SiC (P63mc, (0001) face, 4H, n-type, Si face, with Au, 300 K) | measured | Schottky barrier for electrons 1.73 eV
SiO2 (amorphous, film, SiO2 electron affinity taken as 0.9 eV, with Ni) | measured | Schottky barrier for electrons 3.65 eV
Si (n-type, highest reported value, with Au, 300 K) | measured | Schottky barrier for electrons 0.83 eV
SiC (P63mc, (000-1) face, 6H, n-type, C-face, contact annealed at 600 C, with Al) | measured | Schottky barrier for electrons 1.66 eV
Si (n-type, highest reported value, with YSi2) | measured | Schottky barrier for electrons 0.39 eV
Si (n-type, with CoSi) | measured | Schottky barrier for electrons 0.65 eV
MoS2 (monolayer, with Sc) | measured | Schottky barrier for electrons 0.03 eV
GaP (n-type, with Au, 300 K) | measured | Schottky barrier for electrons 1.18 eV
Si (n-type Si, polycrystalline metal, with GdSi2) | measured | Schottky barrier for electrons 0.37 eV
ZnO ((0001) face, O-terminated, n-type, with Ag) | measured | Schottky barrier for electrons 0.8 eV
Si (n-type, highest reported value, with Os, 300 K) | measured | Schottky barrier for electrons 0.7 eV
HfO2 (film, with Au) | measured | Schottky barrier for electrons 3.7 eV